$E_g$(Hg5In2Te8) = 0.7 eV.

The accepted value for the bandgap of NaInO2 is 3.9 eV.